Values from experiment

HgGa2S4 (at 1064 nm, tetragonal, d36) by measurement -> second-harmonic coefficient 34.7 pm/V
AgGaS2 (at 1064 nm, tetragonal, d36, relative to quartz d11) by measurement -> second-harmonic coefficient 19.3 pm/V
K2Ce(NO3)5(H2O)2 (at 1064.2 nm, d31, magnitude; sign opposite to d32) by measurement -> second-harmonic coefficient 1.13 pm/V
Gd2(MoO4)3 (at 1064 nm, d31) by measurement -> second-harmonic coefficient 2.83 pm/V